Measured properties

[lab-measured] (Fe0.08Ca0.85Mn0.07)3Al2Si3O12 (Ia-3d, garnet): elastic constant C44 = 101.1 GPa
[lab-measured] Ni (298 K): elastic constant C44 = 124.2 GPa
[lab-measured] CaCO3 (R-3c, calcite, 423 K): elastic constant C44 = 31.03 GPa
[lab-measured] RbBr: elastic constant C44 = 4.085 GPa
[lab-measured] CsI (cubic, 298 K): elastic constant C44 = 6.29 GPa
[lab-measured] Ni (demagnetised, 298 K): elastic constant C44 = 118.5 GPa
[lab-measured] Fe2SiO4 (700 K): elastic constant C44 = 31.6 GPa
[lab-measured] Al (Fm-3m, fcc): elastic constant C44 = 29 GPa
[lab-measured] RbMnF3: elastic constant C44 = 30 GPa
[lab-measured] GaAs (cubic): elastic constant C44 = 59.5 GPa
[lab-measured] GaP (298 K): elastic constant C44 = 70.3 GPa
[lab-measured] TlBr (180 K): elastic constant C44 = 8.67 GPa
[lab-measured] Pb0.9823Tl0.0177 (77 K): elastic constant C44 = 18.01 GPa
[lab-measured] Hg3In2Te6 (P-43m, 77 K): elastic constant C44 = 19.9 GPa
[lab-measured] W (cubic, 293 K): elastic constant C44 = 151.4 GPa
[lab-measured] K (120 K): elastic constant C44 = 2.44 GPa
[lab-measured] KB5O8(H2O)4 (293 K): elastic constant C44 = 16.4 GPa
[lab-measured] CdSe (298 K): elastic constant C44 = 13.17 GPa
[lab-measured] TaC (Fm-3m, B1): elastic constant C44 = 153 GPa
[lab-measured] LiCl (300 K): elastic constant C44 = 24.69 GPa
[lab-measured] TlBr (700 K): elastic constant C44 = 3.75 GPa
[lab-measured] Nb (298 K): elastic constant C44 = 28.4 GPa
[lab-measured] InSb (cubic): elastic constant C44 = 31.1 GPa
[lab-measured] Mg (P63/mmc, hcp, 80 K): elastic constant C44 = 18.2 GPa
[lab-measured] GaP (F-43m, zinc blende): elastic constant C44 = 71.43 GPa
[lab-measured] V (Im-3m, bcc, 298 K): elastic constant C44 = 43.2 GPa
[lab-measured] ZnSe (cubic): elastic constant C44 = 40.2 GPa
[lab-measured] Mg2GeO4 (olivine, 298 K): elastic constant C44 = 57.2 GPa
[lab-measured] Al2SiO5 (sillimanite, 298 K): elastic constant C44 = 122 GPa
[lab-measured] AgCl (Fm-3m, NaCl type, 298 K): elastic constant C44 = 6.3 GPa
[lab-measured] SiO2 (P42/mnm, stishovite): elastic constant C44 = 258 GPa
[lab-measured] KCl0.402Br0.598 (298 K): elastic constant C44 = 5.52 GPa